| formula | density [g/cm³], lab-measured |
|---|---|
| KCl (Fm-3m, sylvite, from specific gravity) | 2 |
| YAs (cubic) | 5.6 |
| Sn (solid at the melting point, 499.3 K) | 7.2 |
| SiO2 (cristobalite (tetragonal)) | 2.3 |
| NbC0.99 (Fm-3m, B1) | 7.8 |
| B4Cl4 (P42/nmc, X-ray density) | 1.7 |
| Mg(OH)2 (P-3m1, brucite) | 2.3 |
| SrSO4 (orthorhombic) | 4 |